Experimental results

PbTiO3 (at 633 nm, tetragonal, r33, high frequency (clamped)) | measured | Pockels coefficient 5.9 pm/V
KH2PO4 (r63, clamped) | measured | Pockels coefficient 8.2 pm/V